{"formula": "Be (P63/mmc, hcp)", "source": "measured", "Young's modulus [GPa]": 287}
{"formula": "SiC (ceramic, 293 K)", "source": "measured", "Young's modulus [GPa]": 410}
{"formula": "W (soft)", "source": "measured", "Young's modulus [GPa]": 400}
{"formula": "Al2O3 (Dupont fibre)", "source": "measured", "Young's modulus [GPa]": 380}